Task: give the experimental result for Rh17S15 (300 K).
Answer: resistivity 195 μΩ cm

Task: give the experimental result for Fe (293 K).
Answer: resistivity 9.6 μΩ cm

Q: What resistivity has been measured for Bi (at standard temperature, along a)?
A: 109 μΩ cm.

Task: give the experimental result for Cu (5N purity, RRR about 2000, 77 K).
Answer: resistivity 0.19 μΩ cm

Q: What resistivity has been measured for Tb (under normal conditions)?
A: 115 μΩ cm.

Task: give the experimental result for Po (α-Po, 293 K).
Answer: resistivity 40 μΩ cm

Task: give the experimental result for TiSi2 (film, sputtered Ti on Si, annealed 700 C 60 s).
Answer: resistivity 15 μΩ cm

Task: give the experimental result for ZrC (cubic (A1)).
Answer: resistivity 42 μΩ cm

Task: give the experimental result for Fe0.98Si0.02 (1 wt% Si steel).
Answer: resistivity 25 μΩ cm

Task: give the experimental result for Cu0.977Al0.023 (1 wt% Al, 350 K).
Answer: resistivity 5 μΩ cm

Q: What resistivity has been measured for WSi2 (I4/mmm, C11b)?
A: 33 μΩ cm.

Q: What resistivity has been measured for Pt (Fm-3m, fcc)?
A: 9.8 μΩ cm.

Q: What resistivity has been measured for W (average value for heating conductor, 1773 K)?
A: 49 μΩ cm.

Q: What resistivity has been measured for C (film, graphite, highly oriented film from 18 um polymer, 3200 C, in the basal plane, 300 K)?
A: 56 μΩ cm.

Task: give the experimental result for Cu (annealed, 273.15 K).
Answer: resistivity 1.6 μΩ cm

Task: give the experimental result for MoBe22 (293 K).
Answer: resistivity 30 μΩ cm

Task: give the experimental result for Pr (273 K).
Answer: resistivity 71 μΩ cm

Task: give the experimental result for FeCoNi(AlSi)0.2.
Answer: resistivity 70 μΩ cm

Q: What resistivity has been measured for Ag0.3968Pd0.6032 (273 K)?
A: 42 μΩ cm.

Q: What resistivity has been measured for HfTe5 (orthorhombic, along a, 298 K)?
A: 670 μΩ cm.

Q: What resistivity has been measured for TaC (fcc, 293 K)?
A: 30 μΩ cm.

Q: What resistivity has been measured for Ti0.757Sn0.243 (polycrystal, annealed 330 h at 900 C, furnace cooled, 77.3 K)?
A: 29 μΩ cm.

Q: What resistivity has been measured for Pt0.552Rh0.448 (293 K)?
A: 19 μΩ cm.

Task: give the experimental result for Li (polycrystal, 78.2 K).
Answer: resistivity 1 μΩ cm

Q: What resistivity has been measured for Au (film, 100 nm thick film, large residual part, 300 K)?
A: 5.5 μΩ cm.

Task: give the experimental result for Rh (fcc, 273 K).
Answer: resistivity 4.3 μΩ cm

Task: give the experimental result for Tl (433 K).
Answer: resistivity 27 μΩ cm

Q: What resistivity has been measured for Ga (along a, 293 K)?
A: 54 μΩ cm.

Q: What resistivity has been measured for NbAl3 (293 K)?
A: 49 μΩ cm.

Q: What resistivity has been measured for Ni (fcc, 293 K)?
A: 6.8 μΩ cm.

Q: What resistivity has been measured for Au0.028Ag0.972 (400 K)?
A: 3.2 μΩ cm.

Q: What resistivity has been measured for As (rhombohedral, 1073 K)?
A: 200 μΩ cm.